Values from experiment

Cr (at 11.3 nm) | experimental | extinction coefficient 0.0179
Na (at 589.3 nm, 298 K) | experimental | extinction coefficient 2.42
W (at 775 nm) | experimental | extinction coefficient 2.77
FeSi2 (film, at 1549.8 nm, defect CsCl, metallic phase, epitaxial on Si) | experimental | extinction coefficient 3.116